Reported measurements

By experiment, one obtains for Si ((001) face, type-B interface, laterally homogeneous, with CoSi2) a Schottky barrier for electrons of 0.83 eV.

By experiment, one obtains for In0.1Ga0.9N (film, 6e+17 carriers per cm³, n-type, Ir/Au bilayer contact, annealed at 500 C, with Ir) a Schottky barrier for electrons of 0.71 eV.

By experiment, one obtains for GaAs ((100) face, n-type, no interlayer, with Ag) a Schottky barrier for electrons of 0.89 eV.

By experiment, one obtains for GaAs (after 200-300 C anneal, interdiffused, with Au) a Schottky barrier for electrons of 0.7 eV.

By experiment, one obtains for GaAs (n-type; average where reported values spread, with Ta, 300 K) a Schottky barrier for electrons of 0.85 eV.

Measurements on ZnO ((11-20) face, as-grown surface, ideality factor 1.33, with Ag) yield a Schottky barrier for electrons of 0.89 eV.

Measurements on GaAs ((100) face, MBE surface with additional adsorbed As, with Al) yield a Schottky barrier for electrons of 0.58 eV.

Measurements on GaAs (amorphous alloy film under Au, as deposited, with Ni0.45Nb0.55) yield a Schottky barrier for electrons of 0.51 eV.

By experiment, one obtains for In0.46Ga0.54P (film, n-type Si-doped, extrapolated to 0 K from 260-400 K, corrected for interface layer, with In) a Schottky barrier for electrons of 0.86 eV.

By experiment, one obtains for GaP (n-type, with Au) a Schottky barrier for electrons of 1.4 eV.

By experiment, one obtains for PbO (with Bi, 298 K) a Schottky barrier for electrons of 0.94 eV.

By experiment, one obtains for InSb ((211) face, n-type, chemically etched surface, with Ag, 77 K) a Schottky barrier for electrons of 0.076 eV.

Measurements on CdSe (vacuum-cleaved surface, with Au, 298 K) yield a Schottky barrier for electrons of 0.49 eV.

Measurements on Si (n-type, with IrSi) yield a Schottky barrier for electrons of 0.97 eV.

By experiment, one obtains for Si (film, n-type, recrystallized film, with TiSi2) a Schottky barrier for electrons of 0.6 eV.

By experiment, one obtains for SiC (4H, n-type, diode labelled 473 K, ideality factor 1.225, with Ni) a Schottky barrier for electrons of 1.6 eV.

Measurements on GaP (with Au, 298 K) yield a Schottky barrier for electrons of 1.1 eV.

Measurements on Si ((111) face, n-type, with NiSi) yield a Schottky barrier for electrons of 0.62 eV.

Measurements on SiC (P63mc, 6H, n-type, with Pt, 300 K) yield a Schottky barrier for electrons of 1.1 eV.

By experiment, one obtains for Si (n-type Si, contact not annealed, ideality factor 1.05, with Cr) a Schottky barrier for electrons of 0.59 eV.

By experiment, one obtains for Si (n-type, with Al) a Schottky barrier for electrons of 0.67 eV.

By experiment, one obtains for Si ((111) face, n-type, type B interface, with NiSi2) a Schottky barrier for electrons of 0.79 eV.

Measurements on GaAs ((100) face, n-type, clean surface, with Cr) yield a Schottky barrier for electrons of 0.77 eV.

Measurements on Ge (n-type, with Ti) yield a Schottky barrier for electrons of 0.56 eV.